Measured properties

In the laboratory, CaC2 (298 K) shows a formation enthalpy of -58.97 kJ/mol.
In the laboratory, Ni0.3Pt0.7 (298 K) shows a formation enthalpy of -7.238 kJ/mol.
According to lab measurements, CaF2 (298 K) has a formation enthalpy of -1228 kJ/mol.
In the laboratory, P (red, relative to white phosphorus, 298 K) shows a formation enthalpy of -16 kJ/mol.
According to lab measurements, AgCNS has a formation enthalpy of 87.91 kJ/mol.
In the laboratory, Be2SiO4 (R-3, phenakite, 298.15 K) shows a formation enthalpy of -2145.6 kJ/mol.
According to lab measurements, NaS (298 K) has a formation enthalpy of -201.3 kJ/mol.
According to lab measurements, CuO (291 K) has a formation enthalpy of -146 kJ/mol.
According to lab measurements, BaCl2 (298 K) has a formation enthalpy of -859.39 kJ/mol.
In the laboratory, Al2O3 (α, 298 K) shows a formation enthalpy of -1675 kJ/mol.
According to lab measurements, V2O3 (298 K) has a formation enthalpy of -1219.9 kJ/mol.
According to lab measurements, CaAl2Si4O12(H2O)2 (wairakite, 298 K) has a formation enthalpy of -6647 kJ/mol.